Band gap
- trimagnesium dinitride: 2.8 eV
- Mg2SnS4: 2.05 eV
- Mg3Al2Si3O12: 8.7 eV
- magnesium silicon diphosphide (MgSiP2): 2.03 eV